Reported measurements

According to lab measurements, Mg2SiO4 (Imma, beta (modified spinel), mean, M3 octahedron, for Mg-O) has a bond length of 2.1 Å.
In the laboratory, PtO2 (Pnnm, powder, β, CaCl2 type, four shorter bonds, for Pt-O) shows a bond length of 2 Å.
According to lab measurements, ZrOS (four Zr-S bonds of sevenfold coordination, for Zr-S) has a bond length of 2.6 Å.
In the laboratory, AlF3 (average over AlF6 octahedron, for Al-F) shows a bond length of 1.8 Å.
In the laboratory, V2O5 (α, short apical vanadyl V=O bond, for V-O) shows a bond length of 1.6 Å.
In the laboratory, I2O5 (I1-O2, terminal, for I-O) shows a bond length of 1.8 Å.
In the laboratory, La0.8Mo6Se8 (R-3, rhombohedral, shortest intracluster distance, within Mo3 triangle, for Mo-Mo) shows a bond length of 2.7 Å.
In the laboratory, P3N3F6 (cyclic trimer, for P-N) shows a bond length of 1.6 Å.
According to lab measurements, MgH2(UO2)2(SiO4)2(H2O)6 (sklodowskite, shortest bond, in uranyl group, for U-O) has a bond length of 1.7 Å.
According to lab measurements, RbC8 (stage 1 graphite intercalation compound, for Rb-C) has a bond length of 3.2 Å.
According to lab measurements, NaNO2 (Imm2, III, refinement including rotational motion, for Na-N, 423 K) has a bond length of 2.6 Å.
According to lab measurements, Mg3Si4O10(OH)2 (talc, mean octahedral distance, for Mg-O) has a bond length of 2.1 Å.
In the laboratory, NH4BrO3 (solid, for Br-O) shows a bond length of 1.6 Å.
According to lab measurements, C (graphite, for C-C, in the basal plane) has a bond length of 1.4 Å.
In the laboratory, HgO (cinnabar, shortest of three Hg-X distances, for Hg-O, along a) shows a bond length of 2 Å.
In the laboratory, GeS2 (low-pressure phase, for Ge-S) shows a bond length of 2.2 Å.
According to lab measurements, Cs2MnF5(H2O) (Cmm2, terminal F, for Mn-F) has a bond length of 1.8 Å.
In the laboratory, Nb (bcc, for Nb-Nb) shows a bond length of 2.9 Å.
According to lab measurements, CoBr2 (CdX2 type, for Co-Br) has a bond length of 2.6 Å.
In the laboratory, KN3 (I4/mcm, for K-N) shows a bond length of 3 Å.
In the laboratory, ICl (P21/c, alpha, I(1)-Cl(1) within molecule, for I-Cl) shows a bond length of 2.4 Å.
In the laboratory, BaZnO2 (P3121, hexagonal, distorted low-quartz type, for Zn-O) shows a bond length of 1.9 Å.
In the laboratory, K2MoCl6 (cubic structure, for Mo-Cl) shows a bond length of 2.3 Å.
In the laboratory, PrO (Fm-3m, NaCl type (B1), for Pr-O) shows a bond length of 2.5 Å.